Mg2SiO4 (Imma, wadsleyite, adiabatic) by measurement -> pressure derivative of the bulk modulus 4.5
CsI (286 K) by measurement -> pressure derivative of the bulk modulus 5.457
SnO2 by measurement -> pressure derivative of the bulk modulus 7.4
NiS (powder, NiAs type, isothermal) by measurement -> pressure derivative of the bulk modulus 4.4
NaI (Fm-3m, NaCl structure, adiabatic, dB_S/dP, 298 K) by measurement -> pressure derivative of the bulk modulus 5.4
Fe (P63/mmc, hcp, equation-of-state fit extrapolated to zero pressure) by measurement -> pressure derivative of the bulk modulus 5.19
NaCl (Fm-3m, rock salt, isothermal modulus, 300 K) by measurement -> pressure derivative of the bulk modulus 5.28
Rb (298 K) by measurement -> pressure derivative of the bulk modulus 3.29